Reported measurements

formula, source, superconducting temperature [K]
AuIn2, measured, 0.2089
"PdH (film, zero pressure, from high-pressure cell measurements)", measured, 8.8
"Sr2RuO4 (layered perovskite, approximate)", measured, 1.5
"Cd (transition midpoint, zero field, long-annealed)", measured, 0.52036